Laboratory data

- GeNMn3 (T4 tetragonal): magnetic order (measured) ferrimagnetic
- NaNiF3 (perovskite): magnetic order (measured) antiferromagnetic